Measured properties

| compound | static permittivity, experimental |
|---|---|
| KBr (cubic, 10^2 to 10^10 Hz, 298 K) | 4.9 |
| Ba8Ta6Ni0.25Zn0.75O24 (ceramic, microwave frequency) | 27 |
| S (orthorhombic, at about 100 MHz, along b) | 3.8 |
| Sr0.05Ba0.95Al2Si2O8 (ceramic, microwave frequency) | 7 |